{"formula": "Ga2S3 (γ, at 0.017 bar)", "source": "measured", "melting point [K]": 1360}
{"formula": "Na2Si2O5 (SOL-C)", "source": "measured", "melting point [K]": 1150}
{"formula": "GdF3", "source": "measured", "melting point [K]": 1500}
{"formula": "Ca (bcc)", "source": "measured", "melting point [K]": 1120}
{"formula": "UB12", "source": "measured", "melting point [K]": 2530}
{"formula": "Be (cubic)", "source": "measured", "melting point [K]": 1560}
{"formula": "HfC (face-centred cubic)", "source": "measured", "melting point [K]": 4160}
{"formula": "P4 (P4)", "source": "measured", "melting point [K]": 317}
{"formula": "SrZrO3 (film, orthorhombic, flame-sprayed coating)", "source": "measured", "melting point [K]": 3070}
{"formula": "NaClO3", "source": "measured", "melting point [K]": 533}
{"formula": "Os (approximate)", "source": "measured", "melting point [K]": 3300}
{"formula": "SCl4 (decomposes above this temperature)", "source": "measured", "melting point [K]": 242}